Measured properties

In the laboratory, Fe3(PO4)2(OH)2(H2O)6 (ferrostrunzite, Fe2+ at Mn site, second ferrous component, for Fe, 50 K) shows a quadrupole splitting of 2.52 mm/s.
According to lab measurements, BaFe12O19 (bipyramidal Fe site, for Fe, 120 K) has a quadrupole splitting of 1.95 mm/s.
According to lab measurements, YBa2Cu2.95Fe0.05O7 (component D-3 (Cu2 site); oxygen-loaded at 723 K, oxygen content 7-x, for Fe, 298 K) has a quadrupole splitting of 0.5 mm/s.
According to lab measurements, Mg5.7Fe1.3Si8O22(OH)2 (amphibole, octahedral Fe2+, area fraction 0.07, for Fe, 298 K) has a quadrupole splitting of 2.76 mm/s.
According to lab measurements, Na2Mg3Fe2Si8O22(OH)2 (magnesioriebeckite, Fe2+ at M1 site, natural sample, unheated, for Fe, 298 K) has a quadrupole splitting of 2.92 mm/s.
In the laboratory, FeSi2 (Cmce, beta, second doublet, for Fe, 850 K) shows a quadrupole splitting of 0.4 mm/s.
According to lab measurements, SnO2 (film, surface phase on annealed SnWO4 film, for Sn, 298 K) has a quadrupole splitting of 0.52 mm/s.
In the laboratory, Fe3.15Ni17.85Sn2B6 (polycrystal, τ, site II, for Fe, 300 K) shows a quadrupole splitting of 0.29 mm/s.
According to lab measurements, FeOOH (β, first of two listed doublets, for Fe, 298 K) has a quadrupole splitting of 0.55 mm/s.
According to lab measurements, ErFe4B4 (R1+eFe4B4 tetragonal (eta phase), approximate formula, slight rare-earth excess, for Fe, 300 K) has a quadrupole splitting of 0.548 mm/s.
In the laboratory, Y2Fe14B (16k2 site, for Fe, 298 K) shows a quadrupole splitting of 0.06 mm/s.
In the laboratory, FeOOH (Pnma, goethite, paramagnetic state, above Néel temperature, for Fe) shows a quadrupole splitting of 0.6 mm/s.
In the laboratory, FeOOH (powder, lepidocrocite (γ), in mixture with magnetite, for Fe, 150 K) shows a quadrupole splitting of 0.57 mm/s.
In the laboratory, FeN0.111 (Fm-3m, austenite, Fe with one nearest N and N in second shell (ordered-model fit), for Fe) shows a quadrupole splitting of 0.37 mm/s.
In the laboratory, Sr0.85La0.15FeO2.575 (brownmillerite-type, octahedral site, magnetically ordered state, for Fe, 298 K) shows a quadrupole splitting of 0.109 mm/s.
In the laboratory, Fe3(SO4)4(H2O)14 (römerite, octahedral Fe2+ site, larger-splitting doublet, for Fe, 298 K) shows a quadrupole splitting of 3.31 mm/s.
According to lab measurements, (Y0.85Ca0.15)(SrBa)Cu2.49Fe0.01(BO3)0.50O5.50 (P4/mmm, polycrystal, species A, fourfold planar Cu(1) site, for Fe, 298 K) has a quadrupole splitting of 2.1 mm/s.
According to lab measurements, BaFe2S3 (for Fe, 300 K) has a quadrupole splitting of 0.6 mm/s.
In the laboratory, Fe3(SO4)4(H2O)14 (roemerite, ferrous site, 26% of Fe, for Fe) shows a quadrupole splitting of 3.27 mm/s.
In the laboratory, Zr0.55Cu0.375Fe0.075 (amorphous, for Fe) shows a quadrupole splitting of 0.539 mm/s.
According to lab measurements, MnFe2O4 (octahedral (B-site) Fe3+ doublet, synthetic sample, for Fe) has a quadrupole splitting of 0.58 mm/s.
In the laboratory, Cu2GeTe3 (for Te, 130 K) shows a quadrupole splitting of 5.75 mm/s.
In the laboratory, K2Ru(CN)5(NO) (for Ru, 4.2 K) shows a quadrupole splitting of 0.42 mm/s.
According to lab measurements, FeSi (ε, component in mechanically alloyed powder, for Fe, 300 K) has a quadrupole splitting of 0.49 mm/s.
In the laboratory, Ce5Fe2B6 (Fe2 on R 3a site, for Fe, 80 K) shows a quadrupole splitting of 0.45 mm/s.
In the laboratory, OsO2 (186Os 137.16 keV line, as eQVzz/4, asymmetry taken as zero, for Os) shows a quadrupole splitting of 1.91 mm/s.
According to lab measurements, EuPd2Si2 (151Eu, for Eu, 292 K) has a quadrupole splitting of 1.23 mm/s.
According to lab measurements, Be3Al2Si6O18 (beryl (emerald), Fe3+ impurity at octahedral Al site, natural emerald, non-irradiated, for Fe, 298 K) has a quadrupole splitting of 0.55 mm/s.
According to lab measurements, SnO (amorphous, film, SnO component of as-deposited film, 3.0% oxygen, for Sn, 295 K) has a quadrupole splitting of 1.87 mm/s.
In the laboratory, Ti0.875Fe0.125O2 (P42/mnm, polycrystal, rutile, Fe3+ paramagnetic doublet, for Fe, 4.3 K) shows a quadrupole splitting of 1.02 mm/s.
In the laboratory, (Mg0.9Fe0.1)3Si4O10(OH)2 (talc, octahedral Fe2+, for Fe, 298 K) shows a quadrupole splitting of 2.63 mm/s.
In the laboratory, CsSn2Cl5 (for Sn, 80 K) shows a quadrupole splitting of 1 mm/s.